Experimental results

In the laboratory, Pt0.442Rh0.558 (293 K) shows a density of 16.8 g/cm³.
According to lab measurements, La2Pd2O5 (P42/m, powder) has a density of 7.555 g/cm³.
According to lab measurements, NaMnO4(H2O)3 has a density of 1.972 g/cm³.
In the laboratory, BN (P63/mmc, hexagonal, highly oriented pyrolytic BN) shows a density of 2.28 g/cm³.
According to lab measurements, Sm has a density of 7.586 g/cm³.
According to lab measurements, InP (F-43m, zincblende, 1200 K) has a density of 4.723 g/cm³.
According to lab measurements, Fe3C (Pnma, cohenite (cementite), natural mineral, some Ni and Co for Fe) has a density of 7.68 g/cm³.
In the laboratory, Ca(BiO)2(CO3)2 (I4/mmm, beyerite, calculated from measured cell) shows a density of 6.47 g/cm³.